{"formula": "Fe (Im-3m, bcc, paired with paramagnetic Q 239.7 kJ/mol, for Fe)", "source": "experimental", "diffusion prefactor D0 [cm²/s]": 2}
{"formula": "Cu (for Al)", "source": "experimental", "diffusion prefactor D0 [cm²/s]": 0.07}
{"formula": "GaAs (for Ag)", "source": "experimental", "diffusion prefactor D0 [cm²/s]": 0.0025}
{"formula": "Al0.9995Si0.0005 (interdiffusion, for Si, 723 to 873 K)", "source": "experimental", "diffusion prefactor D0 [cm²/s]": 0.48}
{"formula": "InAs (for Ge, 900 to 1200 K)", "source": "experimental", "diffusion prefactor D0 [cm²/s]": 3.7e-06}
{"formula": "Si (amorphous, film, hydrogen-implanted a-Si, uncertain by factor 10, for H)", "source": "experimental", "diffusion prefactor D0 [cm²/s]": 4}
{"formula": "Ni0.4876Ga0.5124 (polycrystal, for Ga, 1083 to 1384 K)", "source": "experimental", "diffusion prefactor D0 [cm²/s]": 0.0126}
{"formula": "Ag (fcc, self-diffusion, for Ag)", "source": "experimental", "diffusion prefactor D0 [cm²/s]": 0.4}
{"formula": "CaO (heated under argon, claimed intrinsic, for Ca, 1738 to 2033 K)", "source": "experimental", "diffusion prefactor D0 [cm²/s]": 0.0001125}
{"formula": "SiO2 (amorphous, film, phosphosilicate glass source, N2, for P)", "source": "experimental", "diffusion prefactor D0 [cm²/s]": 0.186}
{"formula": "Mg (P63/mmc, hcp, for Mg, along c, 773 to 903 K)", "source": "experimental", "diffusion prefactor D0 [cm²/s]": 1.78}
{"formula": "Fe (polycrystal, bcc, for Co, 1073 to 1172 K)", "source": "experimental", "diffusion prefactor D0 [cm²/s]": 1.83}
{"formula": "Al (self-diffusion, for Al)", "source": "experimental", "diffusion prefactor D0 [cm²/s]": 1.71}
{"formula": "As2Se3 (amorphous, range extends above glass softening temperature, for Au, 423 to 483 K)", "source": "experimental", "diffusion prefactor D0 [cm²/s]": 6}
{"formula": "Fe0.884Si0.116 (for Fe, 1013 to 1373 K)", "source": "experimental", "diffusion prefactor D0 [cm²/s]": 0.63}
{"formula": "Ge (for Cd, 1033 to 1188 K)", "source": "experimental", "diffusion prefactor D0 [cm²/s]": 1.75e+09}